Measurements on Ag (273 K) yield a thermal conductivity of 419 W/(m K). By experiment, one obtains for Pb (473 K) a thermal conductivity of 32 W/(m K).